Laboratory data

CeAl3 (P63/mmc, polycrystal, hexagonal DO19, approximate, in 50 kOe, (201) reflection) was studied experimentally, and its Curie-Weiss temperature equals -41 K. Dy3Ga5O12 (garnet) was studied experimentally, and its Curie-Weiss temperature equals -0.26 K.